Values from experiment

compound, source, density [g/cm³]
"Ni0.9305Ti0.0695 (polycrystal, 293 K)", measured, 8.67